Ag (Fm-3m, fcc, adiabatic, 298 K) | experimental | elastic constant C11 122.2 GPa
TiC (Fm-3m, halite) | experimental | elastic constant C11 513 GPa
SiO2 (α-quartz, 773 K) | experimental | elastic constant C11 79.6 GPa
Fe2SiO4 (fayalite (olivine), 298 K) | experimental | elastic constant C11 266 GPa
InP (cubic, 298 K) | experimental | elastic constant C11 102 GPa
Cd (hexagonal, 298 K) | experimental | elastic constant C11 115.8 GPa
MgSiO3 (perovskite (orthorhombic), 298 K) | experimental | elastic constant C11 515 GPa
UO2.23 (cubic, 298 K) | experimental | elastic constant C11 319 GPa
KCl (adiabatic, 298 K) | experimental | elastic constant C11 40.9 GPa
Al3Ti (tetragonal) | experimental | elastic constant C11 217.7 GPa
MnF2 (100 K) | experimental | elastic constant C11 107.5 GPa
Al71Ni16Co13 (decagonal quasicrystal (S1-type superstructure)) | experimental | elastic constant C11 234.3 GPa